Values from experiment

composition, source, band gap [eV]
"Li2ZnGeS4 (α, orthorhombic)", experimental, 4.1
"Se (amorphous, indirect)", experimental, 2.3
"CdTe (F-43m, zincblende, direct, 77 K)", experimental, 1.6
"AlSb (zincblende, 300 K)", experimental, 1.6